Laboratory data

- In2O3: electronic permittivity (experimental) 4.5
- PtSb2 (Pa-3, pyrite, infrared, 360 K): electronic permittivity (experimental) 32
- RbBr (Fm-3m, rock salt): electronic permittivity (experimental) 2.4
- AgCl (Fm-3m, rocksalt): electronic permittivity (experimental) 4.2